Values from experiment

According to lab measurements, Li (Fm-3m, γ, fcc, cold-worked, below -201 C) has a unit cell of a = 4.388 Å.
In the laboratory, VB (Bf) shows a unit cell of c = 2.99 Å.
In the laboratory, Gd2NiB10 (298 K) shows a unit cell of a = 5.576 Å, b = 11.119 Å, c = 4.149 Å.
In the laboratory, PdO (P42/mmc, tetragonal) shows a unit cell of a = 3.036 Å, c = 5.34 Å.
In the laboratory, Yb0.9Fe4Sb12 (filled skutterudite) shows a unit cell of a = 9.154 Å.
According to lab measurements, DyCoSn (TiNiSi type) has a unit cell of a = 7.202 Å, b = 4.526 Å, c = 7.448 Å.
According to lab measurements, Ca2SiO4 (α' (orthorhombic), stabilised with 10% CaMgSiO4 and 4% K2O) has a unit cell of a = 5.496 Å, b = 9.261 Å, c = 6.748 Å.
According to lab measurements, CrSBr0.83Cl0.17 (100 K) has a unit cell of a = 4.75 Å, b = 3.488 Å, c = 7.862 Å.
According to lab measurements, Y3Al2 (tetragonal) has a unit cell of a = 8.258 Å, c = 7.702 Å.
According to lab measurements, CaNd(CO3)2(OH)(H2O) (calcioancylite-(Nd)) has a unit cell of a = 7.212 Å, b = 4.976 Å, c = 8.468 Å.
In the laboratory, LuB2 (P6/mmm, AlB2 type) shows a unit cell of a = 3.246 Å, c = 3.704 Å.
In the laboratory, (ZnS)0.98(CuFeS2)0.02 (F-43m, zincblende) shows a unit cell of a = 5.412 Å.
According to lab measurements, Cu1.80Fe0.05S ((FCC)2, nominal composition, coexisting with (FCC)1 and monoclinic phases, 373 K) has a unit cell of a = 5.652 Å.
In the laboratory, V6O11 (triclinic Magnéli phase, triclinic, non-primitive I-centred cell, c along vanadium chains, 298 K) shows a unit cell of a = 5.449 Å, b = 7.01 Å, c = 31.437 Å.
In the laboratory, BC2.5N (polycrystal, cubic, shock-synthesized, nanocrystalline) shows a unit cell of a = 3.605 Å.
In the laboratory, Cu2FeGeSe4 (I-42m, stannite, 300 K) shows a unit cell of a = 5.59 Å, c = 11.072 Å.
According to lab measurements, PbZr0.4Ti0.6O3 (film, tetragonal, 50 nm epitaxial film on SrTiO3 (100), strained in-plane, derived from measured spacings) has a unit cell of a = 4.024 Å.
According to lab measurements, Mn2GeS4 (olivine) has a unit cell of a = 12.796 Å, b = 7.454 Å, c = 6.034 Å.
According to lab measurements, Mg3Nb6O11 (P-3m1) has a unit cell of a = 6.042 Å, c = 7.466 Å.
In the laboratory, CaZn2 (body-centred orthorhombic) shows a unit cell of a = 4.591 Å, b = 7.337 Å, c = 7.667 Å.
According to lab measurements, SrCd2Ge2 (I4/mmm, ThCr2Si2 type) has a unit cell of a = 4.56 Å, c = 11.63 Å.
According to lab measurements, InLi (Zintl phase) has a unit cell of a = 6.792 Å.
In the laboratory, PbCo(SeO3)2 (α, orthorhombic) shows a unit cell of a = 12.821 Å, b = 5.49 Å, c = 7.909 Å.
According to lab measurements, Si2Te3 (P-31c, trigonal) has a unit cell of a = 7.43 Å, c = 13.482 Å.